## K3MnF6 (for Mn, 298 K)
Experimental results
effective paramagnetic moment: 4.9 μB

## HoBr3 (for Ho)
Experimental results
effective paramagnetic moment: 10.87 μB

## NpAs (Fm-3m, NaCl type, for Np)
Experimental results
effective paramagnetic moment: 2.6 μB

## Gd0.20Er0.80NiAl (average per rare-earth atom)
Experimental results
effective paramagnetic moment: 9.21 μB

## NdOs4Sb12 (Im-3, filled skutterudite, for Nd)
Experimental results
effective paramagnetic moment: 3.84 μB

## Co0.15Ni0.85O1.90 (powder, O3, average over Co and Ni, metastable, 150 to 320 K)
Experimental results
effective paramagnetic moment: 1.26 μB

## OsI2 (amorphous, for Os)
Experimental results
effective paramagnetic moment: 0.6 μB

## UAs2 (P4/nmm, for U)
Experimental results
effective paramagnetic moment: 2.4 μB

## Co20Al3B6 (Fm-3m, Cr23C6 type, for Co)
Experimental results
effective paramagnetic moment: 2 μB

## AlFeF5(H2O)7 (Fe2+, fit 3.0-80 K, for Fe)
Experimental results
effective paramagnetic moment: 5.05 μB

## Sm2(SO4)3(H2O)8 (for Sm, 298 K)
Experimental results
effective paramagnetic moment: 1.53 μB

## TbCd (Pm-3m, CsCl type, sample with excess rare earth, for Tb)
Experimental results
effective paramagnetic moment: 9.2 μB

## MnGa2O4 (Fd-3m, cubic, for Mn)
Experimental results
effective paramagnetic moment: 5.77 μB

## CsO2 (I4/mmm, CaC2 type, per O2- superoxide anion, room-temperature phase, for O)
Experimental results
effective paramagnetic moment: 1.92 μB

## Gd (powder, for Gd)
Experimental results
effective paramagnetic moment: 7.8 μB

## Ho (for Ho)
Experimental results
effective paramagnetic moment: 10.89 μB